Values from experiment

formula	magnetic order (experimental)
La0.7Ca0.24Sr0.06MnO3	ferromagnetic